- PuGa2 (P6/mmm, AlB2 type, along a): unit cell (experimental) a = 4.25 Å
- Au4Hg (hexagonal, synthetic): unit cell (experimental) a = 8.74 Å, c = 9.58 Å
- Hg5In2Te8 (zincblende superlattice, 298 K): unit cell (experimental) a = 6.33 Å
- Mg3.5Al9Si1.5O20 (sapphirine 2M, natural crystal, P21/n setting): unit cell (experimental) a = 9.78 Å
- KNbO3 (Pm-3m, cubic perovskite, cubic phase, above Curie temperature): unit cell (experimental) a = 4.02 Å
- CeMg2 (Fd-3m, Cu2Mg type (C15), phase listed for 615-750 C): unit cell (experimental) a = 8.68 Å
- Ca3Al2(OH)2F8(SO4)(H2O)2 (creedite): unit cell (experimental) a = 13.94 Å, b = 8.61 Å, c = 9.98 Å
- Fe3Si (cubic): unit cell (experimental) a = 5.65 Å
- Ti0.31Cr0.49V0.20 (powder, bcc): unit cell (experimental) a = 3.05 Å
- V (Im-3m, A2): unit cell (experimental) a = 3.03 Å
- Sb2Te3 (R-3m, tetradymite type): unit cell (experimental) c = 30.35 Å
- V4Ni2N (Fd-3m, eta (filled Ti2Ni type)): unit cell (experimental) a = 10.87 Å
- Tl2Ba2Ca2Cu3O10 (Tl-2223): unit cell (experimental) a = 3.85 Å
- KAlSi2O6 (leucite, tetragonal, approximate, 298 K): unit cell (experimental) a = 13 Å, c = 13.7 Å
- Cd10(AsO4)6Cl2 (apatite): unit cell (experimental) a = 10.03 Å
- Al6Si2O13 (mullite): unit cell (experimental) b = 7.68 Å, c = 2.89 Å
- NaCa2Ni2(VO4)3 (Ia-3d, garnet): unit cell (experimental) a = 12.37 Å
- PbIn2Se4 (orthorhombic): unit cell (experimental) a = 23.68 Å, b = 15.76 Å, c = 23.86 Å
- CrNi3 (cubic): unit cell (experimental) a = 3.55 Å
- Sm(Ti0.5Mo0.5)O4 (I41/a, scheelite): unit cell (experimental) a = 5.16 Å, c = 11.35 Å
- Au6Hg5 (P63/mcm, synthetic): unit cell (experimental) a = 6.99 Å, c = 10.15 Å
- Fe3O4 (low-temperature monoclinic, 84 K): unit cell (experimental) a = 11.89 Å, b = 11.85 Å, c = 16.77 Å
- V3Si (cubic, plastically deformed under 10%, 24.6 at% Si, 293 K): unit cell (experimental) a = 4.73 Å
- FeAl2SiO5(OH)2 (chloritoid): unit cell (experimental) a = 9.46 Å, b = 5.5 Å, c = 9.15 Å
- SmFe11Ti (I4/mmm, ThMn12 type): unit cell (experimental) a = 8.54 Å, c = 4.78 Å
- MnCO3 (R-3c, calcite type (rhodochrosite), 299 K): unit cell (experimental) a = 4.78 Å, c = 15.66 Å
- Li0.96Ti0.01Fe0.985Al0.01PO4 (powder, olivine): unit cell (experimental) a = 10.32 Å, b = 6 Å, c = 4.69 Å
- Mo2Zr (cubic): unit cell (experimental) a = 7.59 Å
- FeS2 (Pa-3, pyrite): unit cell (experimental) a = 5.42 Å
- Ca5(PO4)3OH (ceramic, hydroxyapatite, undoped, sintered at 1100 C): unit cell (experimental) a = 9.4 Å, c = 6.86 Å
- Cs4La(NH2)7(NH3) (P21/c setting): unit cell (experimental) a = 7.14 Å, b = 9.78 Å, c = 11.87 Å
- YbGaCoO4 (R-3m, (1,1)-type): unit cell (experimental) a = 3.42 Å